Laboratory data

formula & method & standard entropy [cal/(mol K)] \\
\hline
NbC0.980 (S298 - S0, without zero-point entropy, 298 K) & experiment & 8.3 \\
U (orthorhombic) & experiment & 12 \\
Rh (Fm-3m, fcc) & experiment & 7.5 \\
ZnSO4(H2O)7 (goslarite, 298 K) & experiment & 93 \\
TaC (Fm-3m, NaCl type, 298 K) & experiment & 10 \\
CuBr (A, 298 K) & experiment & 23 \\
Ni (298 K) & experiment & 7.1 \\
CaTiO3 (perovskite, 298 K) & experiment & 22 \\
SbCl3 (298 K) & experiment & 44 \\
VOSO4 (298 K) & experiment & 26 \\
Dy (298 K) & experiment & 18 \\
TiCl3 (298 K) & experiment & 33 \\
MgAl2O4 (Fd-3m, spinel, integrated heat capacity only, excludes configurational entropy of cation disorder, 298.15 K) & experiment & 19 \\
U (α, 298 K) & experiment & 12 \\
TlF (α, 298 K) & experiment & 23 \\
ZnSeO3 (298 K) & experiment & 24 \\